Laboratory data

| compound | static permittivity, measured |
|---|---|
| Zr0.91Sn0.09TiO4 (Pbcn, ceramic, α-PbO2 type, at 8.7 GHz) | 38.6 |